Experimental results

| compound | Vickers hardness [GPa], lab-measured |
|---|---|
| Al2O3 (R-3c, α (corundum), in the basal plane) | 21.56 |
| LaB6 (polycrystal, load 24.5 N, approximate temperature, 1900 K) | 3.6 |
| Y0.08Zr0.92O1.96 (approximate value) | 16 |
| Al20Li20Mg10Sc20Ti30 (polycrystal, hcp, compacted milled powder, annealed at 500 C for 1 h, 26 nm grains, 50 g load) | 4.9 |
| SiC (ceramic, sintered, 1 kg load, 773 K) | 17 |
| BAs (F-43m, zincblende) | 22 |
| Fe | 0.45 |
| Ti60Cu30Ni10 (amorphous) | 5.28 |
| Cr2AlC (film, cold-sprayed coating) | 5.73 |
| BaY2O4 (orthorhombic) | 3.2 |
| TiB2 (0.3 N load) | 33 |
| Al2O3 (ceramic, grain size 3.05 um, >99% dense) | 20.29 |
| Si (Fd-3m, diamond cubic, 297 K) | 10.2 |
| Mg3Si4O10(OH)2 (talc, microhardness) | 0.024 |
| Pt75P25 (amorphous, 293 K) | 3.37 |
| TiC (Fm-3m, (001) face, rocksalt, along [110], 298 K) | 28.62 |
| Si ((100) face) | 11 |
| Si3N4 | 17 |
| CaSO4(H2O)2 (gypsum) | 0.712 |
| Ta (673 K) | 0.80442 |
| HfC (Fm-3m, NaCl type) | 27.5 |
| BP | 33 |
| (NH4)2SO4 | 0.355 |
| C ((100) face, diamond) | 130 |
| Al2O3 (R-3c, ceramic, α, purity >99.9 wt%, 500 g load, 298 K) | 19.3 |
| TiC (ceramic, 99.9% dense, spark plasma sintered) | 30.3 |
| B4C (ceramic, approximate) | 40 |
| B (γ-B28) | 50 |
| B4C (hexagonal) | 33.5 |
| Tl (P63/mmc, hcp) | 0.02 |
| Nb (673 K) | 1.2753 |
| Ti2AlC (polycrystal, solid-liquid reaction synthesis, 298 K) | 2.8 |